Values from experiment

As measured, P4S3 (orthorhombic, Pmnb setting) is found to have a unit cell of a = 9.66 Å, b = 10.597 Å, c = 13.671 Å. Hf2Co (Fd-3m, Ti2Ni type) was studied experimentally, and its unit cell equals a = 12.104 Å. Hf2Li(PO4)3 (R-3c, rhombohedral) was studied experimentally, and its unit cell equals a = 8.82 Å, c = 22.03 Å. As measured, SrCO3 (strontianite (aragonite type)) is found to have a unit cell of a = 5.104 Å. K7.2Y3.6(SO4)9 (monoclinic, unique axis c) was studied experimentally, and its unit cell equals a = 13.368 Å, b = 18.124 Å, c = 13.333 Å. BaNi0.5W0.5O3 (perovskite, doubled cubic or pseudocubic cell, 8 ABX3 formulas) was studied experimentally, and its unit cell equals a = 8.066 Å. As measured, Zn6Mg3Y (Z-phase, hexagonal) is found to have a unit cell of a = 14.579 Å, c = 8.687 Å. As measured, CoGaInS4 (P-3m1, α-FeGa2S4 type) is found to have a unit cell of a = 3.759 Å, c = 12.184 Å. Li(UO2)B5O9(H2O) was studied experimentally, and its unit cell equals a = 6.378 Å, b = 6.224 Å, c = 10.531 Å. As measured, CuN3 (I41/a) is found to have a unit cell of a = 8.67 Å, c = 5.605 Å. As measured, ZnDy2S4 (orthorhombic) is found to have a unit cell of a = 7.52 Å, b = 13.4 Å, c = 6.34 Å. UCu5 (F-43m, AuBe5 type) was studied experimentally, and its unit cell equals a = 7.033 Å. As measured, Yb (Im-3m, β, bcc) is found to have a unit cell of a = 4.44 Å. As measured, BaMg2Sb2 (P-3m1, Al2CaSi2 type) is found to have a unit cell of a = 4.77 Å, c = 8.1 Å. HfC0.97 (83 K) was studied experimentally, and its unit cell equals a = 4.635 Å. UNF (P4/n) was studied experimentally, and its unit cell equals a = 3.951 Å, c = 5.724 Å. Na2CoCl4 (powder, chrysoberyl type) was studied experimentally, and its unit cell equals a = 13.713 Å, b = 8.073 Å, c = 6.428 Å. As measured, (NPBr2)3 is found to have a unit cell of b = 13.35 Å. Na3Sb (hexagonal) was studied experimentally, and its unit cell equals a = 5.366 Å, c = 9.515 Å. Pt3In (Pm-3m, L1_2) was studied experimentally, and its unit cell equals a = 3.992 Å. As measured, Pb4Ag3CuSb12S24 (nakaseite) is found to have a unit cell of a = 13.02 Å, b = 19.18 Å, c = 102.24 Å. CrHfSi (Co2Si type) was studied experimentally, and its unit cell equals a = 6.694 Å, b = 3.543 Å, c = 7.758 Å. As measured, Cd4Sb3 (β) is found to have a unit cell of a = 8.15 Å, b = 8.16 Å, c = 11.96 Å. Au4Al (P4132, A13) was studied experimentally, and its unit cell equals a = 6.92 Å.